Task: give the experimental result for Cu3SbSe3 (298 K).
Answer: formation enthalpy -164 kJ/mol

Task: give the experimental result for HgCl (298 K).
Answer: formation enthalpy -132.2 kJ/mol

Q: What formation enthalpy has been measured for AgGaSe2 (298 K)?
A: -239.4 kJ/mol.

Task: give the experimental result for NiAl (Pm-3m, B2).
Answer: formation enthalpy -131.8 kJ/mol

Q: What formation enthalpy has been measured for Cu3P (P-3c1, 298.15 K)?
A: -151.5 kJ/mol.

Q: What formation enthalpy has been measured for FeF2 (298 K)?
A: -702.9 kJ/mol.

Q: What formation enthalpy has been measured for MoBr3 (298 K)?
A: -284 kJ/mol.

Q: What formation enthalpy has been measured for Sr3N2 (298 K)?
A: -382.4 kJ/mol.